Reported measurements

## Si (298 K)
Measured results
heat capacity: 19.8 J/(mol K)

## WO2 (298.15 K)
Measured results
heat capacity: 55.7 J/(mol K)